Laboratory data

formula	melting point (measured) [°C]
SO2(NH2)2	91.5
KNO3	345
Ni3GeTe5 (hexagonal, incongruent)	640
Zn(BO2)2	980
CaV2O5	724
V2C	2165
SiO2 (quartz, approximate)	1477
WC (approximate)	2867
Cr(NO3)3(H2O)9	60
B5H9	-47
CaCl2	782
KAlSiO4 (kaliophilite, approximate)	1800
YSi (congruent or incongruent, disputed)	1835
CeO2 (approximate value)	2480
AgCl (face centered cubic)	455
PbI2	402
As2O3 (cubic)	275
Cu5U (incongruent)	1052
TiC (Fm-3m, NaCl type)	3147
Cd	321.11
LiKMoO4	570
Li2SiO3	1177
Ti2O3 (R-3c, corundum)	1839
AgI	555